Laboratory data

- SrSnP (P4/nmm, NbCrN type): unit cell (experimental) a = 4.34 Å, c = 8.94 Å
- PdSb (hP4): unit cell (experimental) a = 4.08 Å, c = 5.59 Å